Measured properties

compound	linear thermal expansion coefficient (experimental) [10⁻⁶/K]
Y3Al5O12 (Ia-3d, garnet, Nd-doped, about 1 at.%)	6.9
MgO (Fm-3m, rock-salt, 273 to 1273 K)	14
NaI (Fm-3m, NaCl structure, 500 K)	52
Te (along a)	30
Ce3S4	12
W (1273 K)	5.2
U3Si (bct, mean up to 1070 K)	16
Ag (polycrystal, 82 to 289 K)	17
Ti (P63/mmc, α, mean from 293 K, 293 to 373 K)	9
ZrO2 (ceramic, engineering ceramic)	10
Lu (along a, 300.8 K)	4.8
Pr0.2Ce0.75Gd0.05O2 (Fm-3m, ceramic, fluorite, oxygen-deficient (O2-δ), 298 to 1073 K)	14
Fe (Im-3m, bcc, 293 K)	12
NaClO3 (433 K)	57
WSi2 (along c)	11
SiO2 (β2 tridymite, mean from 25 C, spans phase transitions, 298 to 436 K)	32
Lu2W3O12 (orthorhombic, along c, 400 to 923 K)	-8.3
HfW2O8 (cubic, 490 to 573 K)	-5.1
LiAlSi2O6 (β-spodumene, 293 to 1273 K)	0.9
Al2O3 (ceramic, 99% alumina)	5.6
Np (α, along b, 293 to 548 K)	25
W (1673 to 2473 K)	7
Mg	24
C (Fd-3m, diamond, 300 K)	1.1
S (rhombic, 323 to 351 K)	86
Si3N4 (ceramic, sintered, mean over range, 300 to 1260 K)	3.3
BaTiO3 (cubic, 473 K)	9.4
Al4.78Si1.22O9.61 (mullite, along b, 573 to 1173 K)	5.6
HfB2 (along a, 1100 to 1800 K)	6.6
KAlSi3O8 (orthoclase (adularia), along principal axis I in (010), 18.8 deg from a, 298 K)	19
S (orthorhombic, 298 K)	74
SiC (P63mc, 4H, in the basal plane, 300 K)	2.3